By experiment, one obtains for AlN (acceptor, (-/0), Al site, for Fe) a defect level above the valence band of 3 eV.
By experiment, one obtains for CdSe (acceptor, for Cu) a defect level above the valence band of 0.6 eV.
By experiment, one obtains for GaP (double acceptor (-/=), for Cr) a defect level above the valence band of 1.85 eV.
By experiment, one obtains for GaN (acceptor, p-type, 100 keV proton irradiated, proposed identity, for Ga vacancy) a defect level above the valence band of 0.85 eV.
Measurements on GaAs (double donor, for EL2 (As antisite or As antisite complex)) yield a defect level above the valence band of 0.54 eV.
By experiment, one obtains for Ge (acceptor, substitutional, dilute limit, for In) a defect level above the valence band of 0.0112 eV.
Measurements on GaAs (film, epitaxial, n-type, Cr-doped, for Cr, 300 K) yield a defect level above the valence band of 0.78 eV.
By experiment, one obtains for Ge (acceptor, for In, 50 to 100 K) a defect level above the valence band of 0.0112 eV.
By experiment, one obtains for Si (acceptor, 3.10e14 cm-3 B, for B) a defect level above the valence band of 0.045 eV.
By experiment, one obtains for Si (donor, +/0, tetrahedral interstitial site, for interstitial Fe) a defect level above the valence band of 0.39 eV.
By experiment, one obtains for Si (donor (0/+), interstitial, for Fe) a defect level above the valence band of 0.38 eV.
Measurements on Ge (dopant ionization energy, extrinsic photoconductor, for Hg) yield a defect level above the valence band of 0.09 eV.